{"formula": "Pd3B2 (hexagonal, approximate)", "source": "measured", "melting point [°C]": 1020}
{"formula": "AuCl3", "source": "measured", "melting point [°C]": 288}
{"formula": "YAlO3", "source": "measured", "melting point [°C]": 1950}
{"formula": "CrSi2 (P6222, C40)", "source": "measured", "melting point [°C]": 1500}